Experimental results

In the laboratory, K2PbNi(NO2)6 (J2_1 or related structure) shows a unit cell of a = 10.55 Å.
According to lab measurements, K2Ca(Cu3O)2(AsO4)4 (shchurovskyite) has a unit cell of a = 17.286 Å, b = 5.67 Å, c = 8.573 Å.